When ZrC (cubic, approximate) is measured, the melting point is 3530 °C.

When AsF5 is measured, the melting point is -79.8 °C.

Researchers measured LaBr3 (hexagonal, Ce-doped scintillator crystal) and found that its melting point is 783 °C.

When Pb (commercial purity (chemical lead)) is measured, the melting point is 327 °C.

When TiCo3 (Pm-3m, L1_2, incongruent) is measured, the melting point is 1210 °C.

When POBr3 is measured, the melting point is 56 °C.

Researchers measured CsF and found that its melting point is 703 °C.

Researchers measured FeSn2 (incongruent (peritectic)) and found that its melting point is 496 °C.

When AgCd2GaS4 (orthorhombic, incongruent) is measured, the melting point is 1011 °C.

Researchers measured BiPd and found that its melting point is 650 °C.

Researchers measured ZnTe (F-43m, zincblende) and found that its melting point is 1298 °C.

When BeCl2 (α) is measured, the melting point is 421 °C.

When MnS (α) is measured, the melting point is 1610 °C.

Researchers measured MoS2 (hexagonal, molybdenite) and found that its melting point is 1750 °C.

Researchers measured BeO (approximate) and found that its melting point is 2530 °C.

Researchers measured CeO2 and found that its melting point is 2599 °C.

When KNaCr2O7 is measured, the melting point is 310 °C.

Researchers measured W2C and found that its melting point is 2730 °C.

When ZnSe (under 0.53 atm vapour pressure) is measured, the melting point is 1520 °C.

Researchers measured Cr2O3 and found that its melting point is 2257 °C.

When TeBr4 (in bromine vapour) is measured, the melting point is 363 °C.

Researchers measured Pm and found that its melting point is 1030 °C.

Researchers measured NiI2 (in sealed tube) and found that its melting point is 797 °C.

When NaB5O8(H2O)5 is measured, the melting point is 117 °C.